Values from experiment

As2S3 | measured | band gap 2.5 eV